According to lab measurements, C (diamond, 298 K) has a thermal conductivity of 900 W/(m K).
In the laboratory, Ba(OH)2(H2O)8 shows a thermal conductivity of 1.3 W/(m K).
According to lab measurements, Au (Fm-3m, fcc, 293 K) has a thermal conductivity of 296 W/(m K).
In the laboratory, Ta (Im-3m, bcc) shows a thermal conductivity of 57 W/(m K).
According to lab measurements, TiNbAlC (1300 K) has a thermal conductivity of 24 W/(m K).
According to lab measurements, Ta2C (β, hexagonal) has a thermal conductivity of 21 W/(m K).
According to lab measurements, U (309 K) has a thermal conductivity of 25 W/(m K).
According to lab measurements, Pt (293 K) has a thermal conductivity of 69 W/(m K).
In the laboratory, Al6Si2O13 (ceramic, mullite, corrected to zero porosity, 873 K) shows a thermal conductivity of 4.3 W/(m K).
According to lab measurements, Zr (hcp, 298 K) has a thermal conductivity of 21 W/(m K).
According to lab measurements, Ti2AlC (ceramic, hexagonal MAX phase, 298 K) has a thermal conductivity of 46 W/(m K).
In the laboratory, Cu (polycrystal, 373 K) shows a thermal conductivity of 389 W/(m K).
According to lab measurements, Mo (200 K) has a thermal conductivity of 148 W/(m K).
In the laboratory, Cu0.53Ni0.47 (constantan, 55/45 by weight, 100 K) shows a thermal conductivity of 17 W/(m K).
In the laboratory, Sc shows a thermal conductivity of 16 W/(m K).
In the laboratory, BAs (cubic, no detectable defects, 298 K) shows a thermal conductivity of 1300 W/(m K).
According to lab measurements, SiO2 (polycrystal, quartz, polycrystalline average) has a thermal conductivity of 7.8 W/(m K).
In the laboratory, LiInS2 (along b) shows a thermal conductivity of 6.2 W/(m K).
In the laboratory, SiC shows a thermal conductivity of 135 W/(m K).
In the laboratory, Pb20Ge19Se61 (amorphous, bulk glass, 298 K) shows a thermal conductivity of 0.4 W/(m K).
In the laboratory, PbTe (lattice part, 300 K) shows a thermal conductivity of 2 W/(m K).
According to lab measurements, Cu (oxygen-free high conductivity, 298 K) has a thermal conductivity of 391 W/(m K).
In the laboratory, Ti2SC (211 MAX phase, lattice part, 298 K) shows a thermal conductivity of 29 W/(m K).
In the laboratory, Fe (73 K) shows a thermal conductivity of 100 W/(m K).